Measured properties

- LiKNa2Fe2Ti2(Si4O12)2 (neptunite): unit cell (measured) a = 16.46 Å, b = 12.5 Å, c = 10.01 Å
- Nb3Au0.15Pt0.85 (Pm-3n, polycrystal, W3O type (cP8)): unit cell (measured) a = 5.17 Å
- (NO)2Al(NO3)5 (P32): unit cell (measured) a = 10.7 Å, c = 9.334 Å
- KBa2SnS4Cl (tetragonal): unit cell (measured) a = 8.355 Å, c = 14.454 Å
- Cd(NH3)6(BF4)2 (Fm-3m, K2PtCl6 type (J1_1)): unit cell (measured) a = 11.4 Å
- Ba6La2Co4O15 (P63mc): unit cell (measured) a = 11.808 Å, c = 7.002 Å
- Zr7Ni10 (tetragonal, metastable phase after hydrogenation-dehydrogenation): unit cell (measured) a = 6.496 Å
- HoFeO3 (distorted perovskite): unit cell (measured) a = 5.278 Å, b = 5.591 Å, c = 7.602 Å